Measured properties

Cu50Ti50 (amorphous, metallic glass) was studied experimentally, and its resistivity equals 204 μΩ cm.
Tc was studied experimentally, and its resistivity equals 22.7 μΩ cm.
Nb0.75Zr0.25 (polycrystal, alloy wire, 273 K) was studied experimentally, and its resistivity equals 38 μΩ cm.
Yb (293 K) was studied experimentally, and its resistivity equals 25.12 μΩ cm.
As measured, Bi2Sr2CaCu2O8 (Bi-2212, annealed at 745 C in 10 mbar O2, 100 K) is found to have a resistivity of 106 μΩ cm.
As measured, Nb (high purity, 273.15 K) is found to have a resistivity of 12.5 μΩ cm.
Sb (rhombohedral, 273 K) was studied experimentally, and its resistivity equals 37 μΩ cm.
As measured, Dy (hexagonal, in the basal plane, 298 K) is found to have a resistivity of 100.3 μΩ cm.
Ni (residual resistivity subtracted, 80 K) was studied experimentally, and its resistivity equals 0.55 μΩ cm.
Fe (polycrystal, 1473.2 K) was studied experimentally, and its resistivity equals 122 μΩ cm.
As measured, Bi2.2Sr2Ca0.8Cu2O8 (in the basal plane, 100 K) is found to have a resistivity of 40 μΩ cm.
Pb was studied experimentally, and its resistivity equals 23 μΩ cm.
ZrN0.85 (300 K) was studied experimentally, and its resistivity equals 28 μΩ cm.
TiB2 (film, conductivity, approximate, typical thin film) was studied experimentally, and its resistivity equals 34.8 μΩ cm.
Cu0.787Ni0.213 (alloy, composition converted from wt%, 100 K) was studied experimentally, and its resistivity equals 23.89 μΩ cm.
As measured, Tb (hexagonal, 298 K) is found to have a resistivity of 110 μΩ cm.